Researchers measured Na2IrO3 (C2/m, zigzag order, for Ir) and found that its ordered moment is 0.22 μB.
Researchers measured Fe (Fm-3m, γ (fcc), coherent precipitates in Cu matrix, for Fe) and found that its ordered moment is 0.7 μB.
When La0.6Sr0.4FeO2.920 (powder, quenched from 1100 C, for Fe, 298 K) is measured, the ordered moment is 2.72 μB.
When La2CuO4 (low temperature, for Cu) is measured, the ordered moment is 0.55 μB.
When Tb3Fe5O12 (Ia-3d, powder, garnet, for Tb, 283 K) is measured, the ordered moment is 1.15 μB.
Researchers measured Ru2FeSi (Heusler, L21/B2, for Fe, 4.2 K) and found that its ordered moment is 3.7 μB.
Researchers measured CoSO4 (Cmcm, CrVO4 type, for Co) and found that its ordered moment is 3.3 μB.
When Mn (α, site I, noncollinear antiferromagnetic state, Freeman-Watson form factor, for Mn) is measured, the ordered moment is 2.83 μB.